Experimental results

By experiment, one obtains for AgGaSe2 (approximate one-photon absorption edge, 298 K) an optical gap of 1.8 eV.
Measurements on TiO2 (pristine nanorod array, optical absorption) yield an optical gap of 3.0 eV.
Measurements on CsVO3 (approximate absorption edge) yield an optical gap of 3.4 eV.
By experiment, one obtains for Bi2W2O9 (powder, direct, microspheres of primary nanoparticles, diffuse reflectance Tauc plot) an optical gap of 2.76 eV.
Measurements on Ge0.07GaN (P63mc, film, wurtzite, direct, sputtered at 90 W, nominal composition, UV-Vis Tauc plot, 298 K) yield an optical gap of 3.14 eV.
By experiment, one obtains for P (red, optical, 300 K) an optical gap of 1.5 eV.
By experiment, one obtains for SnS2 (film, hexagonal, direct, chemical bath deposited) an optical gap of 2.58 eV.
Measurements on Si0.90H0.10 (amorphous, film, hydrogenated a-Si, as-deposited, before implantation, optical absorption) yield an optical gap of 1.62 eV.
By experiment, one obtains for C (amorphous, film, a-C, sputtered at 20 W, reflectance and transmittance) an optical gap of 0.62 eV.
By experiment, one obtains for TiS3 (monoclinic, nanoribbons, diffuse reflectance) an optical gap of 0.94 eV.
By experiment, one obtains for MoO3 (film, thermally evaporated, annealed) an optical gap of 3.27 eV.
Measurements on Hg0.78Cd0.22Te (approximate one-photon absorption edge, 298 K) yield an optical gap of 0.17 eV.